Values from experiment

NaAlO2 (298 K) | experimental | formation enthalpy -1140 kJ/mol
UBe13 (298.15 K) | experimental | formation enthalpy -163 kJ/mol
NbB2 (P6/mmm, hexagonal) | experimental | formation enthalpy -247 kJ/mol
HgSe (α, 298 K) | experimental | formation enthalpy -57 kJ/mol
YbCl3 (C2/m, 298 K) | experimental | formation enthalpy -957 kJ/mol
SrO (298.15 K) | experimental | formation enthalpy -591 kJ/mol
K2SiO3 (298.15 K) | experimental | formation enthalpy -1550 kJ/mol
VO (298 K) | experimental | formation enthalpy -410 kJ/mol
CoAs2 (orthorhombic) | experimental | formation enthalpy -98 kJ/mol
PtS2 (trigonal) | experimental | formation enthalpy -109 kJ/mol
LiNH2 (tetragonal) | experimental | formation enthalpy -180 kJ/mol
P2O5 | experimental | formation enthalpy -1500 kJ/mol